PdTl2 is a metal, with no band gap.

Tl4SiSe4 is known to have a band gap of approximately 1.7 eV.

Nb3Tl is a metal, with no band gap.

The band gap of Tl2S5 is about 1.5 eV.

For Tl5Te3, the band gap is zero.

Tl4SnSe4 (Eg = 1.5 eV) is a semiconductor.